Reported measurements

- Pd64Ni16P20 (amorphous, 298 K): bulk modulus (experimental) 166 GPa